Reported measurements

As measured, ZrO2 (monoclinic) is found to have a density of 5.827 g/cm³.